Researchers measured Na2CrO4 and found that its heat of fusion is 25.1 kJ/mol.
When NaCl is measured, the heat of fusion is 27.2 kJ/mol.
When I2 is measured, the heat of fusion is 15 kJ/mol.
Researchers measured InP (β) and found that its heat of fusion is 62.8 kJ/mol.
When Ni is measured, the heat of fusion is 18.07 kJ/mol.
Researchers measured MgI2 and found that its heat of fusion is 29.3 kJ/mol.
When Mg (hcp) is measured, the heat of fusion is 8.96 kJ/mol.
When NaCl is measured, the heat of fusion is 29.28 kJ/mol.
When Ni is measured, the heat of fusion is 17.71 kJ/mol.
Researchers measured CdI2 (α (C6)) and found that its heat of fusion is 15.3 kJ/mol.
Researchers measured HBO2 and found that its heat of fusion is 14.3 kJ/mol.
When LiH is measured, the heat of fusion is 22 kJ/mol.
When Ge (Fd-3m, diamond) is measured, the heat of fusion is 34.7 kJ/mol.
Researchers measured Li3AlF6 and found that its heat of fusion is 86.19 kJ/mol.
Researchers measured Co2SiO4 and found that its heat of fusion is 100.4 kJ/mol.
Researchers measured Pb0.37Tl0.63 (γ) and found that its heat of fusion is 5.65 kJ/mol.
Researchers measured CdTe and found that its heat of fusion is 50.26 kJ/mol.
Researchers measured H2O (ice, at the melting point) and found that its heat of fusion is 6 kJ/mol.
Researchers measured KCN (cubic) and found that its heat of fusion is 14.64 kJ/mol.
Researchers measured RbF and found that its heat of fusion is 26.4 kJ/mol.
Researchers measured NbF5 and found that its heat of fusion is 12.23 kJ/mol.
When AlSb (F-43m, zincblende) is measured, the heat of fusion is 82.1 kJ/mol.
When K is measured, the heat of fusion is 2.39 kJ/mol.
Researchers measured NiCl2 and found that its heat of fusion is 77.17 kJ/mol.